Experimental results

When PbSO4 (at 589 nm, anglesite, single value) is measured, the refractive index is 1.88.
Researchers measured Zn(ClO4)2(H2O)6 (at 589 nm, along c) and found that its refractive index is 1.487.
When CuFe(SO4)2(OH)(H2O)4 (P21/m, at 589 nm, guildite, least principal value) is measured, the refractive index is 1.623.
Researchers measured C0.73H0.27 (amorphous, film, hard a-C:H, hard diamondlike a-C:H, 27 at.% H) and found that its refractive index is 2.1.
Researchers measured BaMgF4 (at 1060 nm, along a) and found that its refractive index is 1.458.
When (NH4)2Ca(SO4)2(H2O)1 (at 589 nm, middle principal value) is measured, the refractive index is 1.532.
Researchers measured B2O3 (at 589 nm, along c) and found that its refractive index is 1.615.
When Mn7Zn4(AsO4)2(SiO4)2(OH)8 (at 589 nm, kolicite, middle principal value) is measured, the refractive index is 1.786.
When Na3AlF6 (film, cryolite, mean over transparent range up to 10 um) is measured, the refractive index is 1.3.
Researchers measured CaMn2(BeSiO4)3 (P21/c, at 589 nm, trimerite, greatest principal value) and found that its refractive index is 1.725.
When KHCO3 (at 589 nm, kalicinite, greatest principal value) is measured, the refractive index is 1.573.
When Al2SiO5 (at 589 nm, andalusite, natural, 1.1% of Al replaced by Mn, Fe, Ti, least principal value) is measured, the refractive index is 1.634.